- NiO (Fm-3m, NaCl type): Curie-Weiss temperature (measured) -1310 K
- PrOs4Sb12 (Im-3, filled skutterudite, Curie-Weiss fit above 50 K): Curie-Weiss temperature (measured) -16 K
- K4Mn(CN)6: Curie-Weiss temperature (measured) -18 K
- Ce10Ru15Al75 (amorphous, film, Curie-Weiss fit above 30 K, nominal CeRu2Al10, as-sputtered): Curie-Weiss temperature (measured) -20 K
- Pr0.92Mn1.08O3 (powder): Curie-Weiss temperature (measured) 54 K
- UNi2 (Laves phase, Curie-Weiss fit over 100-290 K): Curie-Weiss temperature (measured) -445 K
- Yb0.95Fe4Sb12 (filled skutterudite): Curie-Weiss temperature (measured) 49 K
- FeTiO3 (R-3, ilmenite): Curie-Weiss temperature (measured) 17 K